Values from experiment

Ca2SiO4 (α, for Ca) by measurement -> activation energy of diffusion 55 kcal/mol
Ti (polycrystal, β, high-energy term of two-exponential fit, for Cu, 1233 to 1733 K) by measurement -> activation energy of diffusion 60.2 kcal/mol
Sn (tetragonal, for Ag, along c) by measurement -> activation energy of diffusion 12.3 kcal/mol
Fe (Fm-3m, γ (fcc), dilute, for N, 1223 to 1623 K) by measurement -> activation energy of diffusion 40.26 kcal/mol
Al (for Ag, 615 to 883 K) by measurement -> activation energy of diffusion 28 kcal/mol
Ag0.589Mg0.411 (polycrystal, for Ag, 773 to 973 K) by measurement -> activation energy of diffusion 33.2 kcal/mol
Te (for Te, in the basal plane, 573 to 673 K) by measurement -> activation energy of diffusion 46.7 kcal/mol
Na2Si4O9 (amorphous, glass, self-diffusion, for Na, 573 to 773 K) by measurement -> activation energy of diffusion 17.35 kcal/mol
AgI (polycrystal, α, pressed pellets, for I) by measurement -> activation energy of diffusion 16.2 kcal/mol
Se (for S, along c, 333 to 363 K) by measurement -> activation energy of diffusion 13.8 kcal/mol
Fe0.9968Mo0.0032 (polycrystal, paramagnetic range, for Fe, 953 to 1173 K) by measurement -> activation energy of diffusion 62.9 kcal/mol
Ca0.16Zr0.84O1.84 (16 mol% CaO, for Ca) by measurement -> activation energy of diffusion 109 kcal/mol